The band gap is 0 eV for CrSi, 2.63 eV for AgGaSiSe₄, 0 eV for Tm₂Fe₃Si₅ and 5.16 eV for Ca₅(PO₄)₂(SiO₄).